Laboratory data

- Ge (powder, equation-of-state fit): volume thermal expansion coefficient (lab-measured) 18 10⁻⁶/K